Researchers measured Al (fcc, along [100], 298 K) and found that its Young's modulus is 63.43 GPa.